Values from experiment

| compound | magnetic order, experimental |
|---|---|
| ErRh4B4 (below re-entrant superconducting transition) | ferromagnetic |
| CuSeO4(H2O)5 (Cu chain sublattice orders, other Cu ions paramagnetic) | antiferromagnetic |
| Gd5Si2Ge2 (low-temperature form, below 3 C) | ferromagnetic |
| Cr (sinusoidal modulation) | antiferromagnetic |
| Tm2Co7B3 | ferrimagnetic |
| La0.5Sr1.5MnO4 (CE-type) | antiferromagnetic |
| Mn3Si2Te6 | ferrimagnetic |
| SmFeO3 (Pnma, orthorhombic perovskite, with weak ferromagnetism) | antiferromagnetic |
| CoI2 (P-3m1, Cd(OH)2 type) | antiferromagnetic |
| FeRh (Pm-3m, below 328 K, ferromagnetic above) | antiferromagnetic |
| Fe87Zr7B6 (amorphous, melt-spun ribbon, ferromagnetic at room temperature, 298 K) | ferromagnetic |
| Dy3Al5O12 (garnet) | antiferromagnetic |
| La4Ba2Cu2O10 (422 phase) | ferromagnetic |
| Na3Ni2SbO6 (C2/m) | antiferromagnetic |
| Mn (α, cubic) | antiferromagnetic |
| Fe (Im-3m, bcc (α), low temperature) | ferromagnetic |
| MnS2 (Pa-3, pyrite, third kind ordering, low temperature) | antiferromagnetic |
| Er2O2SO4 (powder) | antiferromagnetic |
| Ba2CoO4 (Pnma, orthorhombic) | antiferromagnetic |
| Co3B (Pnma, Fe3C type) | ferromagnetic |
| MnCrAlO4 (Fd-3m, spinel) | ferrimagnetic |
| La0.5Sr1.5CoO4 (K2NiF4 type) | ferromagnetic |
| TlNiF3 (6H hexagonal perovskite) | ferrimagnetic |
| U3Bi4 (I-43d, Th3P4 type) | ferromagnetic |
| Fe0.75Pt0.25 (cubic) | ferromagnetic |
| CePdIn | antiferromagnetic |
| UPt3 (coexists with superconductivity at lower temperature) | antiferromagnetic |
| UIr (P21, PbBi type, monoclinic) | ferromagnetic |
| Fe2O3 (maghemite (gamma, inverse spinel)) | ferrimagnetic |
| HoSb (Type II) | antiferromagnetic |
| Li2VOSiO4 (collinear order) | antiferromagnetic |
| Gd (film, (0001) face) | ferromagnetic |